Experimental results

As measured, NiS0.84 (298 K) is found to have a standard entropy of 12 cal/(mol K).
DyCl3(H2O)6 (heat capacity extrapolated from below about 260 K to 298 K, 298 K) was studied experimentally, and its standard entropy equals 97 cal/(mol K).